Reported measurements

By experiment, one obtains for Sr10(CrO4)6Cl2 (P63/m, apatite) a unit cell of a = 10.149 Å, c = 7.333 Å.
Measurements on Ce2O3 (P-3m1, D5_2 type, trigonal) yield a unit cell of a = 3.88 Å, c = 6.06 Å.
Measurements on AlO(OH) (boehmite, lepidocrocite type) yield a unit cell of a = 2.868 Å, b = 12.227 Å, c = 3.7 Å.
Measurements on NaCa3UO2(CO3)3(SO4)F(H2O)10 (schrockingerite) yield a unit cell of a = 9.634 Å, b = 9.635 Å, c = 14.391 Å.
By experiment, one obtains for Pu2O3 (β, hexagonal) a unit cell of a = 3.841 Å, c = 5.958 Å.
Measurements on MoFeSi (P63/mmc, MgZn2 type) yield a unit cell of a = 4.751 Å, c = 7.662 Å.
Measurements on NaTaO3 (orthorhombic, Pbnm setting) yield a unit cell of a = 5.477 Å, b = 5.521 Å, c = 7.789 Å.
By experiment, one obtains for HgBa2CaCu2O6 (P4/mmm, Hg-1212) a unit cell of a = 3.859 Å.